- BaI2 (orthorhombic): formation enthalpy (measured) -610 kJ/mol
- TaAl3 (298 K): formation enthalpy (measured) -95.3 kJ/mol
- NaCN (III): formation enthalpy (measured) -89.8 kJ/mol
- Ag9TlTe5 (298 K): formation enthalpy (measured) -201.5 kJ/mol
- P (amorphous, red, relative to white P, 298 K): formation enthalpy (measured) -7.5 kJ/mol
- Co(NH3)4(N3)3 (cis, cis-diazidotetraammine isomer, 298 K): formation enthalpy (measured) 380.3 kJ/mol
- VS (298 K): formation enthalpy (measured) -188 kJ/mol
- GeSb4Te7: formation enthalpy (measured) -140 kJ/mol
- SmOCl (tetragonal, 298 K): formation enthalpy (measured) -1000.4 kJ/mol
- GeSe2 (298.15 K): formation enthalpy (measured) -93.2 kJ/mol
- Na2Al2Si6O16 (298 K): formation enthalpy (measured) -7841.2 kJ/mol
- Al2S3 (298 K): formation enthalpy (measured) -651 kJ/mol
- SrF2 (298 K): formation enthalpy (measured) -1214.6 kJ/mol
- ZnSe (α, third-law evaluation of vapour pressure, 298.15 K): formation enthalpy (measured) -181.8 kJ/mol
- BaH2 (298 K): formation enthalpy (measured) -171.2 kJ/mol
- SrSO4 (Pnma, celestine, 298 K): formation enthalpy (measured) -1444 kJ/mol
- K2HfCl6 (298 K): formation enthalpy (measured) -1957 kJ/mol
- NiO (α, 298 K): formation enthalpy (measured) -240.6 kJ/mol
- (NH4)2HPO4 (P21/c, monoclinic, 298 K): formation enthalpy (measured) -1574 kJ/mol
- InS (orthorhombic, 298 K): formation enthalpy (measured) -133.9 kJ/mol
- MnO2 (P42/mnm, pyrolusite, 298 K): formation enthalpy (measured) -520 kJ/mol
- CsNO3 (II, 298 K): formation enthalpy (measured) -494.2 kJ/mol
- TiAs: formation enthalpy (measured) -149.7 kJ/mol
- Nb2O5 (298 K): formation enthalpy (measured) -1940 kJ/mol